## K4Fe(CN)6 (Cmmm, at 589 nm, orthorhombic, least principal value)
Experimental results
refractive index: 1.6

## Na6K4(SO4)5 (at 589 nm, aphthitalite, along c)
Experimental results
refractive index: 1.5

## CdTe (at 632 nm, 298 K)
Experimental results
refractive index: 2.9

## LiAlSiO4 (at 589 nm, uniaxial form, in the basal plane)
Experimental results
refractive index: 1.5

## K2MnF5(H2O) (P21/m, at 589 nm, least principal value)
Experimental results
refractive index: 1.4

## CaSiO3 (wollastonite, average index)
Experimental results
refractive index: 1.6

## Rb2Co(SO4)2(H2O)6 (at 656 nm, greatest principal value)
Experimental results
refractive index: 1.5

## InP (at 99.1 nm)
Experimental results
refractive index: 0.75

## Pb2Al4(CO3)4(OH)8(H2O)3 (Pmma, at 589 nm, dundasite, greatest principal value)
Experimental results
refractive index: 1.8

## MnSiO3 (at 589 nm, rhodonite, least principal value)
Experimental results
refractive index: 1.7

## LiF (at 200 nm, relative to air, 293 K)
Experimental results
refractive index: 1.4

## Be3Al2Si6O18 (P6/mcc, at 589 nm, beryl, along c)
Experimental results
refractive index: 1.6

## K2Li2Fe(CN)6(H2O)3 (at 589 nm, least principal value, 298 K)
Experimental results
refractive index: 1.6

## CaB2O4(H2O)5 (at 589 nm, pentahydroborite, least principal value)
Experimental results
refractive index: 1.5

## Se (at 1150 nm, γ, hexagonal, in the basal plane, 296 K)
Experimental results
refractive index: 2.7

## CaF2 (Fm-3m, at 486.133 nm, fluorite, natural crystal, 297 K)
Experimental results
refractive index: 1.4

## CaWO4 (at 589 nm, along c, 298 K)
Experimental results
refractive index: 1.9

## KCl (at 200.09 nm)
Experimental results
refractive index: 1.7

## Si (film, for wavelengths 1000-2000 nm)
Experimental results
refractive index: 3.5

## CaCu(Si2O5)2 (at 589 nm, middle principal value)
Experimental results
refractive index: 1.6

## NdAl3(BO3)4 (R32, huntite, in the basal plane)
Experimental results
refractive index: 1.8

## Na2Cr2O7(H2O)2 (at 589 nm, anisotropic crystal)
Experimental results
refractive index: 1.7

## H2O (at 535 nm, ice, in the basal plane, 269 K)
Experimental results
refractive index: 1.3

## Ca3(PO4)2 (at 589 nm, whitlockite, least principal value)
Experimental results
refractive index: 1.6